Reported measurements

Na2S2 was studied experimentally, and its formation enthalpy equals -412.1 kJ/mol.

MnSO4 (298 K) was studied experimentally, and its formation enthalpy equals -1065.8 kJ/mol.

As measured, HgO (yellow, 298 K) is found to have a formation enthalpy of -90.5 kJ/mol.

As measured, Mn(OH)2 (298 K) is found to have a formation enthalpy of -698.7 kJ/mol.

ScBr3 (298.15 K) was studied experimentally, and its formation enthalpy equals -742.7 kJ/mol.

Re5Si3 (298 K) was studied experimentally, and its formation enthalpy equals -157.4 kJ/mol.

As measured, Ca3Fe2Si3O12 (andradite, 298.15 K) is found to have a formation enthalpy of -5778.1 kJ/mol.

Hg2I2 (298 K) was studied experimentally, and its formation enthalpy equals -121.3 kJ/mol.